Values from experiment

composition	unit cell (measured)
YBa2Cu3O7 (orthorhombic 123 structure)	a = 3.823 Å, b = 3.887 Å, c = 11.68 Å
AgInSnS4 (cubic)	a = 10.74 Å
NpBe13 (Fm-3c, NaZn13 type)	a = 10.266 Å
NaFe6(PO4)4(OH)6(H2O)2 (natrodufrénite)	a = 25.83 Å, b = 5.15 Å, c = 13.772 Å
Ho2O2SO4 (powder, orthorhombic)	b = 4.012 Å
Ba0.5Sr0.5CO3 (powder, δ (monoclinic, metastable))	a = 6.811 Å, b = 5.178 Å, c = 4.386 Å
In2Te3 (β, zincblende like)	a = 6.16 Å
Ce(SeO4)2	a = 9.748 Å, b = 9.174 Å, c = 13.74 Å
PuAl2 (Fd-3m, MgCu2 type)	a = 7.84 Å
Fe2(SO4)3(H2O)9 (R-3, paracoquimbite)	a = 10.926 Å, c = 51.3 Å
Mo4P3 (Mo4P3 type)	b = 3.16 Å, c = 20.44 Å
BaTiO3 (P4mm, tetragonal)	a = 3.991 Å, c = 4.035 Å
CdAl2Te4 (defect chalcopyrite (uncertain), 298 K)	a = 6.011 Å, c = 12.21 Å
FeIn2S4 (Fd-3m, spinel, 298 K)	a = 10.61 Å
GdMnB4 (YCrB4 type, 298 K)	c = 3.464 Å
Ag2S (acanthite)	a = 7.87 Å, b = 6.91 Å, c = 4.23 Å
Pb3SO6 (β, monoclinic)	a = 7.168 Å
Y2O3 (Ia-3, cubic)	a = 10.603 Å
NdN	a = 5.15 Å
Fe0.910O (Fm-3m, wüstite, rocksalt type)	a = 4.282 Å
Pb3Mn3TeP2O14 (trigonal)	c = 5.332 Å
Ta2C (β, hexagonal)	c = 4.939 Å
NdPt4Ge12 (Im-3, filled skutterudite)	a = 8.602 Å
CoAs (MnP type (B31), Pbnm setting)	a = 5.869 Å, b = 5.292 Å, c = 3.458 Å